Reported measurements

## MnS (powder, α, 4.2 K)
Experimental results
magnetic order: antiferromagnetic

## FePO4 (bulk crystalline)
Experimental results
magnetic order: antiferromagnetic

## V3S4 (C2/m, Cr3S4 type)
Experimental results
magnetic order: antiferromagnetic

## Ag5Cr3F14
Experimental results
magnetic order: ferrimagnetic

## Eu0.95Sr0.05S
Experimental results
magnetic order: ferromagnetic

## Nd2Co14BH3.4 (P42/mnm)
Experimental results
magnetic order: ferromagnetic

## GdBa2Cu3O7 (powder, Gd sublattice, moments along c)
Experimental results
magnetic order: antiferromagnetic

## Yb2Ge2O7 (polycrystal, pyrochlore)
Experimental results
magnetic order: antiferromagnetic

## NdPbCoSbO6 (P21/c, polycrystal, double perovskite)
Experimental results
magnetic order: antiferromagnetic

## TbAg2In (Fm-3m, L2_1 (Heusler))
Experimental results
magnetic order: antiferromagnetic

## NiS (P63/mmc, NiAs type)
Experimental results
magnetic order: antiferromagnetic

## Mn0.89Cu0.11CoGe (P63/mmc, polycrystal, hexagonal Ni2In type, melt-spun ribbon, annealed 800 C 1 h)
Experimental results
magnetic order: ferromagnetic

## TmFeO3 (canted, weak ferromagnetism)
Experimental results
magnetic order: antiferromagnetic

## UN (type I, spins along <100>)
Experimental results
magnetic order: antiferromagnetic

## MnBi2Te4
Experimental results
magnetic order: antiferromagnetic

## ErPt2Si2 (P4/nmm, CaBe2Ge2 type)
Experimental results
magnetic order: ferromagnetic

## FeS (stoichiometric or nearly so)
Experimental results
magnetic order: antiferromagnetic

## CuF2(H2O)2 (C2/m, 4.2 K)
Experimental results
magnetic order: antiferromagnetic

## DyNi2Fe2B (as-cast, 1/4/1 phase as majority constituent)
Experimental results
magnetic order: ferrimagnetic

## Nd0.5Sr0.5MnO3 (low-temperature charge-ordered insulating phase)
Experimental results
magnetic order: antiferromagnetic

## PrTiO3 (G-type)
Experimental results
magnetic order: antiferromagnetic

## Tb0.95Y0.05Co3B2
Experimental results
magnetic order: ferrimagnetic

## NaCrO2
Experimental results
magnetic order: antiferromagnetic

## LiCu2O2 (incommensurate spiral ground state)
Experimental results
magnetic order: antiferromagnetic